Experimental results

Measurements on PbS (halite, 0 K) yield a band gap of 0.29 eV.

Measurements on Cs2O (film, n-doped surface layer) yield a band gap of 2.0 eV.

Measurements on Li4CdSn2S7 (monoclinic) yield a band gap of 2.59 eV.

By experiment, one obtains for BaSnO3 (perovskite) a band gap of 3.1 eV.